Fe3(PO4)2 (graftonite) by measurement -> monoclinic angle β 99.36 °
NaInBP2O8(OH) (monoclinic) by measurement -> monoclinic angle β 94.1 °
(NH4)3K3(HP2O7)2(H2O)2 by measurement -> monoclinic angle β 107.5 °
BaMg2Al2(PO4)3(OH)3 (penikisite, triclinic cell with alpha and gamma 90 deg) by measurement -> monoclinic angle β 100.52 °
NaMg2Al3Si2O10(OH)2 (preiswerkite-1M) by measurement -> monoclinic angle β 100.23 °
CaZnSi2O6 (petedunnite, 298 K) by measurement -> monoclinic angle β 105.6 °
PbCa3Zn4(SiO4)4 (esperite) by measurement -> monoclinic angle β 90 °
K0.20MoO2 (polycrystal, monoclinic MoO2 type, nominal K content, oxygen-deficient (delta unspecified)) by measurement -> monoclinic angle β 120.93 °
O (α, mC4, 4.2 K) by measurement -> monoclinic angle β 132.53 °
YCa4O(BO3)3 by measurement -> monoclinic angle β 101.19 °
PdP2 (PdP2 type, mC12, I-centred setting) by measurement -> monoclinic angle β 111.8 °
Mg3(PO4)2 (γ-Zn3(PO4)2 type) by measurement -> monoclinic angle β 94.05 °
SrB8O11(OH)4 (strontioborite) by measurement -> monoclinic angle β 108.4 °
Ag2Te (hessite (Ag2Te III, monoclinic), 298 K) by measurement -> monoclinic angle β 123.33 °
Cu2Cl(OH)3 (botallackite) by measurement -> monoclinic angle β 93.07 °
Cd3(PO4)2 (β') by measurement -> monoclinic angle β 120.7 °
Li2FeSiO4 (P2_1/n) by measurement -> monoclinic angle β 89.941 °
Y0.92Er0.08BO3 (H-YBO3 (high-temperature vaterite-type, monoclinic C2/c), unquenchable high-temperature phase, 11B-enriched) by measurement -> monoclinic angle β 115.35 °
MgP4O11 (monoclinic P21/c polymorph) by measurement -> monoclinic angle β 110.89 °
Ce0.975Ti2O5.95 (powder, brannerite, 298 K) by measurement -> monoclinic angle β 119.23 °
CaAl2(Al2Si2O10)(OH)2 (margarite, 2M mica) by measurement -> monoclinic angle β 95 °
PrCrO4 (powder) by measurement -> monoclinic angle β 105.22 °
AgFe(P2O7) (powder) by measurement -> monoclinic angle β 111.86 °
KGd(WO4)2 (monoclinic) by measurement -> monoclinic angle β 94.43 °
NaHS3O10 (monoclinic) by measurement -> monoclinic angle β 94.817 °
ScVSe2O8 (β, P21/c setting) by measurement -> monoclinic angle β 92.279 °
CoZn13 (ζ) by measurement -> monoclinic angle β 126.78 °
Tl6Pb144As246S516 (incomsartorite) by measurement -> monoclinic angle β 90.153 °
KSbS2 by measurement -> monoclinic angle β 121.6 °
Pb(UO2)(TeO3)2 (moctezumite) by measurement -> monoclinic angle β 93.71 °
NdSBr (NdSBr type, monoclinic) by measurement -> monoclinic angle β 99.28 °
K0.5Na0.5AlSi3O8 (powder, high-temperature monoclinic alkali feldspar, synthetic) by measurement -> monoclinic angle β 116.1 °